Reported measurements

composition	formation enthalpy (measured) [kJ/mol]
TiO2 (298 K)	-944.1
Na2SiO3(H2O)5	-3048
KH2PO4 (298 K)	-1569
Pt3O4 (cubic)	-163
ZrBr3 (P63/mcm, hexagonal, 298 K)	-636
MgH2 (298 K)	-74
TbPO4(H2O)0.5 (298 K)	-2082.4
EuC2 (298 K)	-66.9
KUO3 (powder, 298.15 K)	-1522.9
NaHSe (II)	-116.3
TiAl (γ, 300 K)	-75.32
CaCl2 (Pnnm, CaCl2 type)	-796
CaCl2 (298.15 K)	-794.6
MoO2Br2 (298 K)	-641
ZnSO4(H2O) (C2/c, 298 K)	-1301.5
Tm2O3 (298 K)	-1888.7
NaO2 (298 K)	-260.7
HgI2 (α, tetragonal)	-105
PbSO3 (Pnma, 298.15 K)	-657
Ca(IO3)2 (monoclinic)	-1008
Pb3O2(CO3) (298 K)	-1142
VN0.465 (298 K)	-132.2
ZnS (298 K)	-201.7
Cr2O3 (rhombohedral, 298 K)	-1130.4
Ni3P	-222
Na2SO4 (298 K)	-1381.1
EuCl3	-975.7
TmI3 (298.15 K)	-567
S (monoclinic β, relative to rhombic sulphur)	0.3
NiSb (hexagonal, 298 K)	-83.7
NaI (cubic, 298 K)	-290
MgMoO4 (298 K)	-1400.1